Researchers measured Ba2NaNb5O15 (orthorhombic 2mm) and found that its piezoelectric coefficient e33 is 4.3 C/m².